Reported measurements

| formula | defect level below the conduction band [eV], experimental |
|---|---|
| SiC (P63mc, 4H, donor, for Ti) | 0.16 |